Values from experiment

Researchers measured Mg0.23Zn0.77O (film, at 427 nm, hexagonal, on quartz substrate) and found that its refractive index is 1.949.
Researchers measured Nb (at 546.1 nm) and found that its refractive index is 3.6.
Researchers measured Rb2Ni(SO4)2(H2O)6 (at 656 nm, middle principal value) and found that its refractive index is 1.4943.
When Na4P2O7(H2O)10 is measured, the refractive index is 1.45.
Researchers measured NaBe(CO3)(OH)(H2O)2 (P4/mcc, at 589 nm, niveolanite, in the basal plane) and found that its refractive index is 1.469.
Researchers measured KAlSi3O8 (at 589 nm, orthoclase, least principal value) and found that its refractive index is 1.523.
Researchers measured LiNbO3 (at 4300 nm, along c) and found that its refractive index is 2.055.
When CaMgAl(PO4)2(OH)(H2O)4 (Pbca, at 589 nm, overite, greatest principal value) is measured, the refractive index is 1.58.
When NaMg(SO4)(OH)(H2O)2 (P21/m, at 589 nm, uklonskovite, least principal value) is measured, the refractive index is 1.476.
Researchers measured SiO2 (at 589 nm, coesite, least principal value) and found that its refractive index is 1.59.
When SiO2 (at 589 nm, quartz, rose quartz, in the basal plane) is measured, the refractive index is 1.544.
When AgI (at 589 nm, iodyrite, along c) is measured, the refractive index is 2.229.